## Fe1.6SiO4 (laihunite)
Measured results
density: 3.92 g/cm³

## Si3N4 (P31c, α)
Measured results
density: 3.196 g/cm³

## NaVO3 (Pnma, β, metamunirite, synthetic, specific gravity)
Measured results
density: 2.877 g/cm³

## In2Te3 (α, sphalerite)
Measured results
density: 5.79 g/cm³

## Mn3(PO4)2(H2O)4 (P21/c, metaswitzerite, measured specific gravity)
Measured results
density: 2.95 g/cm³

## MgSiO3 (protoenstatite)
Measured results
density: 3.101 g/cm³

## Sr2Be3O5 (orthorhombic, directly measured density)
Measured results
density: 3.84 g/cm³

## FeCl3C13.6 (stage 2 graphite intercalation compound, HOPG-based, c-axis oriented)
Measured results
density: 2.36 g/cm³

## Ca2Al2O5(H2O)8 (α, printed as relative density)
Measured results
density: 1.95 g/cm³

## LiVO2
Measured results
density: 4.4 g/cm³

## Mn4Mg(AsO4)2(OH)4(H2O)4 (P21/c, akrochordite)
Measured results
density: 3.26 g/cm³

## Al(PO4)(H2O)2 (variscite, specific gravity of mineral)
Measured results
density: 2.57 g/cm³

## Fe(PO3)3 (amorphous, melt-quenched glass)
Measured results
density: 2.8 g/cm³